Reported measurements

Experiments find that Yb (enthalpy of atomisation at 298 K, 298.15 K) has a cohesive energy of 152 kJ/mol.
Experiment gives Hf a cohesive energy of 613 kJ/mol.
Experiment gives Cs (atomisation enthalpy) a cohesive energy of 76 kJ/mol.
Experiment gives Cu (atomisation enthalpy at 298 K, 298 K) a cohesive energy of 337 kJ/mol.